Reported measurements

formula & method & thermal conductivity [W/(m K)] \\
\hline
BN (pyrolytic, parallel to layers, 95.6% dense, in the basal plane, 300 K) & experiment & 390 \\